- Re (hcp): bulk modulus (measured) 365 GPa
- ZnFe2O4 (Fd-3m, powder, spinel, isothermal, 2nd-order Birch-Murnaghan fit, K'=4 fixed, 500 K): bulk modulus (measured) 175 GPa
- Zn(CN)2 (zero-pressure value, interpenetrated phase): bulk modulus (measured) 34.2 GPa
- Cu (isothermal, converted from measured adiabatic values, 613.7 K): bulk modulus (measured) 126.3 GPa
- EuMnO3 (Pnma, powder, orthorhombic distorted perovskite, Birch-Murnaghan fit to 54.4 GPa, 298 K): bulk modulus (measured) 185 GPa
- Ca3Al2(SiO4)3 (grossular garnet, adiabatic): bulk modulus (measured) 168 GPa
- HgS: bulk modulus (measured) 68.6 GPa
- AlN: bulk modulus (measured) 200 GPa